Experiment gives Ga an elastic constant C44 of 35 GPa.
Experiments find that TlBr (100 K) has an elastic constant C44 of 9.9 GPa.
Experiment gives AlSb an elastic constant C44 of 41 GPa.
Experiment gives KNbO3 (Pm-3m, cubic, high-temperature cubic phase) an elastic constant C44 of 90 GPa.
Experiment gives BaF2 an elastic constant C44 of 24 GPa.
Experiment gives Mg (P63/mmc, hcp, 298 K) an elastic constant C44 of 17 GPa.
Experiment gives NaF (Fm-3m, NaCl structure, adiabatic, 298 K) an elastic constant C44 of 28 GPa.
Experiment gives Rb (170 K) an elastic constant C44 of 1.7 GPa.